In the laboratory, KCl (polycrystal, 298 K) shows a Young's modulus of 23 GPa.
In the laboratory, ThO2 (Fm-3m, fluorite, sample density 9.722 g/cc, 298 K) shows a Young's modulus of 240.4 GPa.
According to lab measurements, W (reinforcement filament or whisker) has a Young's modulus of 400 GPa.
In the laboratory, C (carbon whisker, 2-10 micron, along whisker axis) shows a Young's modulus of 1030 GPa.